Experimental results

Measurements on C (graphite, in the basal plane, 273 K) yield a linear thermal expansion coefficient of -1.3 10⁻⁶/K.
Measurements on CaTh(PO4)2 (brabantite, monoclinic, along b, 298 to 1173 K) yield a linear thermal expansion coefficient of 9.9 10⁻⁶/K.